Laboratory data

By experiment, one obtains for LaB6 (296 K) a unit cell of a = 4.157 Å.

Measurements on RbTa2O5F (Fd-3m, pyrochlore) yield a unit cell of a = 10.496 Å.

Measurements on PrPd3S4 (Pm-3n, powder, NaPt3O4 type) yield a unit cell of a = 6.699 Å.

Measurements on GdBi (Fm-3m, NaCl type) yield a unit cell of a = 6.311 Å.

By experiment, one obtains for (NH4Cl)0.753(MnCl2(H2O)2)0.247 (tetragonal) a unit cell of a = 7.588 Å, c = 8.149 Å.

Measurements on MgAl2O4 (Fd-3m, spinel) yield a unit cell of a = 8.083 Å.

Measurements on Na4P4O12(H2O)4 (monoclinic) yield a unit cell of a = 9.67 Å, b = 12.36 Å, c = 6.17 Å.

Measurements on Be (Im-3m, β, bcc, 1527 K) yield a unit cell of a = 2.546 Å.

Measurements on Dy3U2Al15 (hexagonal) yield a unit cell of a = 6.05 Å, c = 14.35 Å.

By experiment, one obtains for C (Fd-3m, film, diamond, CVD diamond) a unit cell of a = 3.561 Å.

By experiment, one obtains for Si5Al23P20O96 (P-31c, powder, SAPO-56 (AFX zeolite type), refined as Al24P24O96) a unit cell of a = 13.762 Å, c = 19.949 Å.

By experiment, one obtains for CdHg3Cl2(SCN)6 (rhombohedral) a unit cell of a = 11.207 Å, c = 59.92 Å.

Measurements on Nd3Ga5O12 (Ia-3d, garnet) yield a unit cell of a = 12.5 Å.

Measurements on Cd0.492Mn0.508Se (P63mc, wurtzite, MnSe-rich solubility limit, annealed at 500 to 1100 C) yield a unit cell of a = 4.234 Å, c = 6.916 Å.

By experiment, one obtains for Ca2V(PO4)(P2O7) a unit cell of a = 6.391 Å, b = 6.636 Å, c = 19.071 Å.

Measurements on AlSr2Ca4Cu5O13 (tetragonal) yield a unit cell of a = 3.845 Å, c = 20.87 Å.